{"formula": "CaAl2Si7O18(H2O)7 (Fmmm, at 589 nm, stellerite, greatest principal value)", "source": "experimental", "refractive index": 1.498}
{"formula": "Rb2Co(SO4)2(H2O)6 (at 656 nm, middle principal value)", "source": "experimental", "refractive index": 1.489}
{"formula": "ZnTe (at 10600 nm, cubic, point group -43m)", "source": "experimental", "refractive index": 2.7}
{"formula": "SrTiO3 (at 470 nm)", "source": "experimental", "refractive index": 2.513}
{"formula": "RbCr(SO4)2(H2O)12 (at 656.3 nm, alum)", "source": "experimental", "refractive index": 1.4787}
{"formula": "LaF3 (at 442 nm, 300 K)", "source": "experimental", "refractive index": 1.615}
{"formula": "CdS (P63mc, at 589 nm, wurtzite, 293 K)", "source": "experimental", "refractive index": 2.506}
{"formula": "ZnS (at 4000 nm)", "source": "experimental", "refractive index": 2.252}
{"formula": "NaCl (mid-range infrared, rounded)", "source": "experimental", "refractive index": 1.5}
{"formula": "BaFe3(AsO4)2(OH)5(H2O) (at 589 nm, dussertite, Mapimi material, along c)", "source": "experimental", "refractive index": 1.845}
{"formula": "Al2F2SiO4 (at 589 nm, least principal value)", "source": "experimental", "refractive index": 1.629}
{"formula": "As2Se3 (amorphous, at 5000 nm)", "source": "experimental", "refractive index": 2.79}
{"formula": "NaBeSi3O7(OH) (C2/c, at 589 nm, eudidymite, least principal value)", "source": "experimental", "refractive index": 1.545}
{"formula": "CaMgSi2O6 (C2/c, at 589 nm, diopside, natural, near-pure, 0.12% Al2O3, 0.24% Fe2O3, middle principal value)", "source": "experimental", "refractive index": 1.671}
{"formula": "K2Ni(SO4)2(H2O)6 (at 434 nm, greatest principal value)", "source": "experimental", "refractive index": 1.5153}
{"formula": "Be2(BO3)(OH) (at 589 nm, hambergite, least principal value)", "source": "experimental", "refractive index": 1.554}
{"formula": "PbTe (infrared)", "source": "experimental", "refractive index": 5.64}
{"formula": "Ag3AsS3", "source": "experimental", "refractive index": 2.7}
{"formula": "ZrO2 (average over directions)", "source": "experimental", "refractive index": 2.2}
{"formula": "AgI (cubic)", "source": "experimental", "refractive index": 2.22}
{"formula": "GaAs0.375P0.625 (polycrystal, at 1030 nm, Se- or Te-doped, n~1e18 cm-3, 87 K)", "source": "experimental", "refractive index": 3.2}
{"formula": "PbTe (film, infrared, wavelengths beyond 3.5 um)", "source": "experimental", "refractive index": 5.7}
{"formula": "RbTiOAsO4 (at 633 nm, least principal value)", "source": "experimental", "refractive index": 1.8294}
{"formula": "Al2SiO5 (Pnma, sillimanite, red light, middle principal value)", "source": "experimental", "refractive index": 1.66}
{"formula": "ZnSe (polycrystal, at 3000 nm)", "source": "experimental", "refractive index": 2.43}
{"formula": "RbH2PO4 (at 694 nm, in the basal plane, 293 K)", "source": "experimental", "refractive index": 1.5}
{"formula": "Ti (at 1060 nm, 298 K)", "source": "experimental", "refractive index": 3.8}
{"formula": "SiO2 (amorphous, at 488 nm, 298 K)", "source": "experimental", "refractive index": 1.5}
{"formula": "NaAlSi3O8 (at 589 nm, high albite, greatest principal value)", "source": "experimental", "refractive index": 1.5357}
{"formula": "CaWO4 (I41/a, at 589 nm, scheelite)", "source": "experimental", "refractive index": 1.918}
{"formula": "(NH4)2SO4 (at 431 nm, least principal value, 298 K)", "source": "experimental", "refractive index": 1.5318}
{"formula": "Ca3Fe2Si3O12 (Ia-3d, at 589 nm, andradite garnet, cubic)", "source": "experimental", "refractive index": 1.89}